Band gap
- HfNi₂Sn: 0 eV
- CeNi₂Sn₂: 0 eV